Values from experiment

formula	density (experimental) [g/cm³]
Ta (at STP)	16.654
BaAl2Si2O8 (C2/c, celsian, X-ray density)	3.389
Ca2Cu(OH)4(B(OH)4)2 (P-1, henmilite, X-ray density)	2.523
Ce5Si4	5.707
Th(SO4)2	4.22
Ag6Hg0.82GeS5.82 (cubic, calculated from X-ray cell)	5.993
Pb2Ag3Sb3S8 (P21/c, diaphorite, calculated from X-ray cell)	6.019
Ni (140 K)	8.951